composition	Curie temperature (measured) [K]
FeNiP	95
Fe0.823Cr0.177	951
Er (P63/mmc, hcp, approximate; transition from antiferromagnetic to conical ferromagnetic)	20
HoCu3Fe4O12 (perovskite, ferrimagnetic, approximate)	240
ErCo2H3.5 (Fd-3m, MgCu2 type)	25
Fe2.027Ti0.973	70
Sc75.7In24.3	6
EuS (approximate value)	16
Fe20Ni60B20 (amorphous, melt-spun ribbon, nominal composition)	445.7
Co2MnO4 (approximate)	183
U3As4	205
Gd3Al2	282